Experimental results

formula & method & thermal conductivity [W/(m K)] \\
\hline
TiC & experiment & 17 \\
Si (1600 K) & experiment & 22 \\
Er (along c, 80 K) & experiment & 12 \\
Ag (commercial purity, 298 K) & experiment & 428 \\
Si (473 K) & experiment & 93 \\
Np (orthorhombic, 298 K) & experiment & 6 \\
Ar (Fm-3m, fcc, 20 K) & experiment & 1.3 \\
W (300 K) & experiment & 174 \\
PbSe (cubic) & experiment & 1.6 \\
HfN (Fm-3m, B1) & experiment & 22 \\
PbTe (total, n-type doped, 298 K) & experiment & 3.9 \\
U (100 K) & experiment & 22 \\
Mg2.16(Si0.3Ge0.05Sn0.65)0.98Sb0.02 (lattice part, Sb-doped n-type, nominal composition with excess Mg, 298 K) & experiment & 2.1 \\
Te (P3121, trigonal, along c, 298 K) & experiment & 2.3 \\
Cu2Se (local value of second phase in Pb-doped BiCuSeO) & experiment & 0.78 \\
SiO2 (quartz, in the basal plane, 473 K) & experiment & 4.1 \\